Measured properties

Researchers measured Ba6La2Fe4O15 (P63mc) and found that its unit cell is a = 11.904 Å, c = 7.111 Å.
Researchers measured Ca5(PO4)3OH (hexagonal) and found that its unit cell is c = 6.88 Å.
When YMnB4 (298 K) is measured, the unit cell is a = 5.913 Å, b = 11.42 Å, c = 3.439 Å.
When YCrO3 (GdFeO3 type) is measured, the unit cell is a = 5.247 Å, b = 5.518 Å, c = 7.54 Å.
Researchers measured CrO3 (orthorhombic, C2cm setting) and found that its unit cell is a = 4.789 Å, b = 8.557 Å, c = 5.743 Å.
Researchers measured TlPbAs3S6 (edenharterite) and found that its unit cell is a = 15.465 Å.
Researchers measured CaAl2Si2O8 (anorthite) and found that its unit cell is a = 8.184 Å, b = 12.865 Å, c = 14.15 Å.
Researchers measured KHg2 (α, KHg2 type, orthorhombic) and found that its unit cell is a = 8.1 Å, b = 5.16 Å, c = 8.77 Å.